Values from experiment

| compound | density [g/cm³], measured |
|---|---|
| Na2CO3 (298 K) | 2.5 |
| TiO2 (Pnma, TiO2-R (ramsdellite)) | 3.9 |
| SrO (cubic, 298 K) | 5.1 |
| Cu6Fe2SnS8 (P-4m2, mawsonite, calculated from X-ray cell) | 4.7 |